Measured properties

- LuFeO3 (P63cm, hexagonal): ferroelectric Curie temperature (measured) 1050 K
- Pb3MgNb2O9 (cubic): ferroelectric Curie temperature (measured) 265 K